Laboratory data

formula & method & electronic permittivity \\
\hline
GaAs & experiment & 11.11 \\
GaP0.625As0.375 (87 K) & experiment & 9.5607 \\
GeS (orthorhombic, along c) & experiment & 10 \\
MgSe (Fm-3m, rock-salt) & experiment & 5.95 \\
GaN (P63mc, wurtzite, in the basal plane, 300 K) & experiment & 5.4 \\
CsBr & experiment & 2.83 \\
MgS (Fm-3m, rock salt) & experiment & 5.1 \\
ZnSe (F-43m, sphalerite) & experiment & 5.9 \\
KI (Fm-3m, NaCl type) & experiment & 2.7 \\
NaCl (290 K) & experiment & 2.33 \\
ZnGeP2 (I-42d, chalcopyrite) & experiment & 10.07 \\
SiC & experiment & 6.5 \\
Al2O3 (R-3c, corundum, at optical frequencies, in the basal plane) & experiment & 3.14 \\
SiC (P63mc, α, hexagonal, polytype uncertain) & experiment & 6.73 \\
CdS (298 K) & experiment & 5.27 \\
KNiF3 (Pm-3m, cubic perovskite) & experiment & 2.3 \\
Cr2O3 (from n squared) & experiment & 6.5 \\
WO3 (film, evaporated film, 298 K) & experiment & 5 \\
Dy2S3 (I-43d, γ, Th3P4-defect structure) & experiment & 7.8 \\
Al2SiO5 (sillimanite, optical frequencies, along c) & experiment & 2.84 \\
Y3Ga5O12 (garnet) & experiment & 3.72 \\
Y3Fe5O12 (garnet) & experiment & 4.84 \\
Bi2S3 (Sb2S3 type, in the basal plane, 300 K) & experiment & 9 \\
AgInTe2 (298 K) & experiment & 11.9 \\